Laboratory data

| formula | melting point [K], measured |
|---|---|
| Ba2P2O7 (congruent) | 1703 |
| FeB | 1920 |